U2Os3Al9 (Y2Co3Ga9 type, along [100]) | experimental | Curie-Weiss temperature -13.6 K